Reported measurements

[experimental] SbIS: melting point = 392 °C
[experimental] Bi (rhombohedral): melting point = 271 °C
[experimental] PbBi4Te7 (trigonal, incongruent): melting point = 583 °C
[experimental] Sr2ZrO4: melting point = 2325 °C
[experimental] BeSO4 (tetragonal): melting point = 1127 °C
[experimental] Al (Fm-3m, A1, approximate): melting point = 660 °C
[experimental] AuMn (Pm-3m, CsCl type): melting point = 1260 °C
[experimental] Ni3Al (face-centred cubic): melting point = 1390 °C
[experimental] Mn2GeS4 (orthorhombic, incongruent): melting point = 1145 °C
[experimental] KBO2 (hexagonal): melting point = 947 °C
[experimental] Pb5O4(SO4): melting point = 895 °C
[experimental] NH4CdCl3 (incongruent): melting point = 289 °C
[experimental] FeAs2 (loellingite): melting point = 1016 °C
[experimental] NaAlSiO4 (high-temperature isometric (carnegieite)): melting point = 1526 °C
[experimental] Ge2P2S6: melting point = 237 °C
[experimental] ZrN: melting point = 2960 °C
[experimental] Rb9O2: melting point = 40.2 °C
[experimental] W (polycrystal, wire): melting point = 3410 °C
[experimental] Sr3Sn2S7 (orthorhombic, incongruent): melting point = 810 °C
[experimental] KCaCl3: melting point = 752 °C
[experimental] PbSiO3: melting point = 764 °C
[experimental] Ba2B10O17: melting point = 905 °C
[experimental] PbO (needles): melting point = 890 °C
[experimental] ClO2F3 (solid): melting point = -81.2 °C
[experimental] BaTiO3: melting point = 1620 °C
[experimental] Pt0.848Ir0.152 (Pt-15 wt% Ir): melting point = 1820 °C
[experimental] Rb2O3 (cubic): melting point = 489 °C
[experimental] Cu2SiS3 (congruent): melting point = 925 °C
[experimental] Zn(NO3)2(H2O)4 (congruent, hydrate): melting point = 45.5 °C
[experimental] MgO (periclase, congruent): melting point = 2825 °C
[experimental] BeNb6O16: melting point = 1365 °C
[experimental] SO2: melting point = -73.2 °C